ThAs2O7 (Pa-3, α, cubic, X-ray density) | measured | density 4.47 g/cm³
ZnS (cubic, 298 K) | measured | density 4.087 g/cm³
Cu (printed as specific gravity) | measured | density 8.9 g/cm³
LiAlO2 (Pna21, β, orthorhombic) | measured | density 2.685 g/cm³
TiO2 (tetragonal) | measured | density 4.24 g/cm³
Mg5(CO3)4(OH)2(H2O)4 (P21/c, hydromagnesite, calculated from X-ray cell) | measured | density 2.25 g/cm³
AgCN (hexagonal) | measured | density 3.95 g/cm³
B(OH)3 (P-1, sassolite) | measured | density 1.498 g/cm³
NaH2AsO4(H2O) | measured | density 2.67 g/cm³
TlBr3(H2O)4 | measured | density 3.65 g/cm³
Ca(Cr0.5Re0.5)O3 (perovskite-type) | measured | density 6.095 g/cm³
GaN (F-43m, zinc blende, 300 K) | measured | density 6.02 g/cm³